Th3Si5 (hexagonal, theoretical (X-ray) density) | experimental | density 7.91 g/cm³